- MgTe (298 K): formation enthalpy (experimental) -50 kcal/mol
- CuSeO4 (298 K): formation enthalpy (experimental) -114.36 kcal/mol
- W2N (298 K): formation enthalpy (experimental) -17 kcal/mol
- MnP (CoP type, 298 K): formation enthalpy (experimental) -23 kcal/mol
- KBH4 (298 K): formation enthalpy (experimental) -54.7 kcal/mol
- CaSO4(H2O)0.5 (α (macro), 298 K): formation enthalpy (experimental) -376.85 kcal/mol
- Ca2SiO4(H2O)1.17 (hillebrandite, 298 K): formation enthalpy (experimental) -624.8 kcal/mol
- PbTe (298 K): formation enthalpy (experimental) -16.4 kcal/mol
- NaH (298 K): formation enthalpy (experimental) -13.487 kcal/mol
- PuO2 (298 K): formation enthalpy (experimental) -246 kcal/mol
- ThOBr2 (298 K): formation enthalpy (experimental) -270 kcal/mol
- CdBr2(NH3)6 (298 K): formation enthalpy (experimental) -218.4 kcal/mol
- Na3Bi (hexagonal, 298 K): formation enthalpy (experimental) -45.5 kcal/mol
- CaMoO4 (powellite, 298 K): formation enthalpy (experimental) -369.5 kcal/mol
- ThC2 (298 K): formation enthalpy (experimental) -29.9 kcal/mol
- KHSe (298 K): formation enthalpy (experimental) -35.9 kcal/mol